Values from experiment

As measured, Ni12P5 (I4/m, LT, Ni12P5 type, annealed at 850 C) is found to have a unit cell of c = 5.072 Å.
As measured, AgSm3SiS7 (hexagonal) is found to have a unit cell of a = 10.02 Å, c = 5.74 Å.
As measured, Si (Ia-3, Si-III (BC8), metastable, recovered to ambient pressure) is found to have a unit cell of a = 6.636 Å.
KNiF3 (Pm-3m, perovskite) was studied experimentally, and its unit cell equals a = 4.01 Å.
TbNiSb (F-43m, MgAgAs type (half-Heusler)) was studied experimentally, and its unit cell equals a = 6.304 Å.
FeBr2 (P-3m1, CdI2 type) was studied experimentally, and its unit cell equals a = 3.78 Å.
As measured, Lu3InS6 (Sm3InS6 type) is found to have a unit cell of a = 16.72 Å, b = 13.67 Å, c = 3.86 Å.
As measured, Ca8H2(PO4)6(H2O)5 (octacalcium phosphate, triclinic) is found to have a unit cell of a = 19.87 Å, c = 6.87 Å.
Co21U2B6 (Fm-3m, Cr23C6 type (tau)) was studied experimentally, and its unit cell equals a = 10.575 Å.
As measured, Cr3C2 (Cr3C2 type, oP20) is found to have a unit cell of a = 5.53 Å, b = 2.827 Å, c = 11.48 Å.
Ca2SnS4 (orthorhombic) was studied experimentally, and its unit cell equals b = 8.18 Å.
As measured, HfN (cubic, 298 K) is found to have a unit cell of a = 4.512 Å.
As measured, MnMoO4 (α) is found to have a unit cell of c = 7.156 Å.
As measured, NaCrSi2O6 (ureyite, synthetic, almost pure) is found to have a unit cell of a = 9.55 Å, b = 8.712 Å, c = 5.273 Å.
Cr46Fe54 (P42/mnm, σ) was studied experimentally, and its unit cell equals a = 8.8 Å, c = 4.56 Å.
Na0.5Pb1.75GeSe4 (cubic) was studied experimentally, and its unit cell equals a = 14.662 Å.
As measured, Cr(NH3)2(H2O)2(HP2O7)(H2O) (triclinic cell) is found to have a unit cell of a = 7.127 Å, b = 8.39 Å, c = 9.619 Å.
As measured, CdLu2Se4 (Fd-3m, spinel) is found to have a unit cell of a = 11.5 Å.
AlNb11O29 (monoclinic) was studied experimentally, and its unit cell equals a = 15.57 Å, b = 3.813 Å, c = 20.55 Å.
ZrTe2 (hexagonal) was studied experimentally, and its unit cell equals a = 3.952 Å, c = 6.66 Å.
V3O5 (high-temperature phase, just above the structural transition, 428 K) was studied experimentally, and its unit cell equals a = 9.85 Å, b = 5.042 Å, c = 7.022 Å.
As measured, ErLiF4 (I41/a, scheelite) is found to have a unit cell of a = 5.15 Å, c = 10.68 Å.
As measured, Sn2P2S6 (monoclinic, first modification) is found to have a unit cell of c = 6.522 Å.
As measured, U2O2Te (tetragonal) is found to have a unit cell of a = 3.96 Å, c = 12.5 Å.
OsS2 (Pa-3, pyrite) was studied experimentally, and its unit cell equals a = 5.61 Å.
As measured, LaN (Fm-3m, NaCl type) is found to have a unit cell of a = 5.301 Å.
As measured, ZnSiN2 (β-NaFeO2 type, Pbn21 setting, a = 2a_w) is found to have a unit cell of c = 5.05 Å.
As measured, MgFe2O4 (Fd-3m, spinel, cation distribution parameter about 0.1) is found to have a unit cell of a = 8.36 Å.
As measured, SiC (51R(1)) is found to have a unit cell of a = 3.073 Å.
Ti2Cu3 (P4/nmm, Ti2Cu3 type) was studied experimentally, and its unit cell equals a = 3.137 Å.
As measured, HgBa2Ca5Cu6O14 (P4/mmm, O14+delta) is found to have a unit cell of a = 3.851 Å, c = 25.251 Å.
Th7Se12 (powder, hexagonal) was studied experimentally, and its unit cell equals a = 11.57 Å, c = 4.23 Å.